Experiments find that CsTiF4 (P4/nmm, TlAlF4-related) has a unit cell of a = 7.897 Å, c = 6.505 Å.

Experiment gives MgCO3 (R-3c, magnesite, calcite type) a unit cell of a = 4.633 Å, c = 15.016 Å.

Experiments find that LaFeO3 (orthorhombic perovskite (GdFeO3 type)) has a unit cell of a = 5.553 Å, b = 5.563 Å, c = 7.867 Å.

Experiments find that Sm8(SiO4)6 (P63/m, apatite) has a unit cell of a = 9.497 Å, c = 6.949 Å.

Experiments find that Na2Mg3Fe2Si8O22(OH)2 (magnesioriebeckite) has a unit cell of a = 9.73 Å, b = 17.95 Å, c = 5.3 Å.

Experiment gives ReO3 (Pm-3m, D0_9) a unit cell of a = 3.8 Å.

Experiment gives Ni0.721P0.208Sn0.071 (Fm-3m, T2, C6Cr23 type, annealed at 850 C, composition by EPMA) a unit cell of a = 11.116 Å.

Experiments find that SmB5O9 (I41/acd, α) has a unit cell of a = 8.279 Å, c = 33.732 Å.

Experiment gives ZrS2 (hexagonal) a unit cell of a = 3.687 Å, c = 5.862 Å.

Experiments find that HgTe has a unit cell of a = 6.48 Å.

Experiment gives SrCeF6 (hexagonal) a unit cell of a = 7.065 Å, c = 7.24 Å.

Experiment gives ReSi (FeSi type) a unit cell of a = 4.775 Å.

Experiments find that Ca5(PO4)3(OH) (P63/m, apatite) has a unit cell of a = 9.4 Å, c = 6.92 Å.

Experiments find that AgB(CN)4 (cubic) has a unit cell of a = 5.732 Å.

Experiments find that BaH2 (C29) has a unit cell of a = 6.802 Å, b = 7.845 Å, c = 4.175 Å.

Experiment gives YbS a unit cell of a = 5.677 Å.